Measurements on Na2HAsO4(H2O)7 (monoclinic) yield a monoclinic angle β of 95 °.
By experiment, one obtains for CsTaO3 (monoclinic) a monoclinic angle β of 105 °.
Measurements on Ba2CdNiAl2F14 (BaMnGaF7 type) yield a monoclinic angle β of 92 °.
Measurements on Sr2GdBiO6 (double perovskite) yield a monoclinic angle β of 90 °.
By experiment, one obtains for La0.79Ca0.21MnO3 (polycrystal, pseudocubic monoclinic subcell, quenched from 1200 C, Mn valence 3.239) a monoclinic angle β of 90 °.
By experiment, one obtains for NaCN(H2O)2 (150 K) a monoclinic angle β of 102 °.
By experiment, one obtains for LiDy(PO3)4 (298 K) a monoclinic angle β of 126 °.
Measurements on K6Sn2Se7 (monoclinic) yield a monoclinic angle β of 103 °.
By experiment, one obtains for K6(UO2)B16O24(OH)8(H2O)12 a monoclinic angle β of 95 °.
Measurements on Tb3Fe27Cr2 (Nd3(Fe,Ti)29 type) yield a monoclinic angle β of 97 °.
Measurements on Ca2FeAl2(SiO4)(Si2O7)O(OH) (epidote) yield a monoclinic angle β of 115 °.
Measurements on Lu2SiO5 (monoclinic) yield a monoclinic angle β of 122 °.